Task: give the experimental result for MgO (Fm-3m, (110) face, rocksalt, along [1-11]).
Answer: Knoop hardness 930 kgf/mm²

Q: What Knoop hardness has been measured for C (Fd-3m, (100) face, diamond, along [110])?
A: 8600 kgf/mm².

Q: What Knoop hardness has been measured for LiF (Fm-3m, rocksalt)?
A: 110 kgf/mm².

Q: What Knoop hardness has been measured for Si ((112) face, 25 g load)?
A: 1330 kgf/mm².